Experiments find that As2O3 (arsenolite, 298 K) has a formation enthalpy of -657 kJ/mol.
Experiment gives MgBr2 (298 K) a formation enthalpy of -524.5 kJ/mol.
Experiments find that S (β monoclinic, relative to rhombic sulfur, 298 K) has a formation enthalpy of 0.33 kJ/mol.
Experiments find that NH4ClO4 (solid) has a formation enthalpy of -296.19 kJ/mol.
Experiment gives CsI (298 K) a formation enthalpy of -346.6 kJ/mol.
Experiments find that TiBr4 (cubic, 298 K) has a formation enthalpy of -619.7 kJ/mol.
Experiments find that Al4Co (γ) has a formation enthalpy of -161 kJ/mol.
Experiment gives H3PO3 (orthorhombic) a formation enthalpy of -952 kJ/mol.
Experiments find that LaAl2 (298 K) has a formation enthalpy of -150.62 kJ/mol.
Experiment gives YPd (298 K) a formation enthalpy of -190 kJ/mol.
Experiments find that NH4Cl (salammoniac, 298 K) has a formation enthalpy of -314.6 kJ/mol.
Experiments find that WC (hexagonal, 298 K) has a formation enthalpy of -40.6 kJ/mol.
Experiments find that Fe2TiO4 (ulvöspinel, 298.15 K) has a formation enthalpy of -1493.8 kJ/mol.
Experiments find that TiH1.7 (298 K) has a formation enthalpy of -120 kJ/mol.
Experiments find that Mg2V2O7 (298 K) has a formation enthalpy of -2836 kJ/mol.
Experiment gives PtCl4(H2O)5 (298 K) a formation enthalpy of -1783 kJ/mol.
Experiment gives ZrOBr2(H2O)8 (298 K) a formation enthalpy of -3471 kJ/mol.
Experiment gives BeO (298 K) a formation enthalpy of -611.1 kJ/mol.
Experiments find that BaSO4 (298 K) has a formation enthalpy of -1466.2 kJ/mol.
Experiment gives BrO2 (solid) a formation enthalpy of 52.3 kJ/mol.
Experiments find that CoS (298 K) has a formation enthalpy of -96 kJ/mol.
Experiment gives IrO2 (298 K) a formation enthalpy of -254.98 kJ/mol.
Experiments find that Cr2O3 (298 K) has a formation enthalpy of -1200 kJ/mol.
Experiments find that AlSb (298 K) has a formation enthalpy of -50.4 kJ/mol.